## Sn1.15S (Pnma, film, herzenbergite, orthorhombic, direct Tauc plot; sulfur-deficient film heated at 250 C, Tauc plot)
Experimental results
optical gap: 1.75 eV

## ZnO (film, direct, 3% Al-doped, grown in O2, vacuum annealed, Tauc plot)
Experimental results
optical gap: 3.29 eV